Experimental results

compound	Poisson's ratio (measured)
Pt (annealed, commercial purity)	0.39
Nb	0.4
Al23O27N5 (ceramic, AlON)	0.24
Zn (polycrystal, cast)	0.23
Ni	0.31
B4C (reinforcement particles)	0.21
MnAs (from measured elastic constants, load along c, along c)	0.22
Sn	0.33
Ce (γ (fcc))	0.24
C (Fd-3m, film, diamond, CVD polycrystalline film)	0.07
W (298 K)	0.28
MgAl2O4 (spinel, derived from single-crystal elastic constants)	0.25
Fe72.5Ga27.5 (Im-3m, A2, along [100])	0.48
Si3N4 (ceramic, sintered)	0.3
Fe72.5Ga27.5 (Fm-3m, DO3, along [100])	0.49
Ti (>99% purity)	0.34
W (fully recrystallized bulk, 300 K)	0.28
Ba8Ni3Si43 (clathrate, 298 K)	0.22
Cu (>99.95% purity)	0.36
SiC (ceramic, supplier data, ball of density 3.10 g/cm3)	0.2
Ce (fcc)	0.25
Fe (Armco iron, commercial purity)	0.29
W0.74Re0.26 (296 K)	0.3
Ti0.889Mo0.111 (Ti-20 wt% Mo alloy, 298 K)	0.36